Measured properties

KOH (monoclinic, 298 K) | experimental | heat capacity 65 J/(mol K)
Ca2Mg5Si8O22(OH)2 (tremolite, asbestos fibre) | experimental | heat capacity 722 J/(mol K)
As4O6 (295 K) | experimental | heat capacity 199 J/(mol K)
Si (fused) | experimental | heat capacity 21 J/(mol K)
P (α-white, 298 K) | experimental | heat capacity 23 J/(mol K)
MoO2 (298 K) | experimental | heat capacity 57 J/(mol K)
Na2O (Fm-3m, C1 (antifluorite), 298 K) | experimental | heat capacity 69 J/(mol K)
W (bcc, 293 K) | experimental | heat capacity 25 J/(mol K)
MgAl2O4 (spinel) | experimental | heat capacity 116 J/(mol K)
BaCl2 | experimental | heat capacity 75 J/(mol K)
Pt (room temperature or 0-100 C mean) | experimental | heat capacity 26 J/(mol K)
Ru (hcp) | experimental | heat capacity 23 J/(mol K)